Cu2SnS3 (F-43m, film, 3.1e+19 carriers per cm³, cubic, p-type) by measurement -> hole mobility 11 cm²/(V s)
BP (F-43m, 1e+19 carriers per cm³, zincblende, approximate, doping about 1e19 cm-3, 300 K) by measurement -> hole mobility 30 cm²/(V s)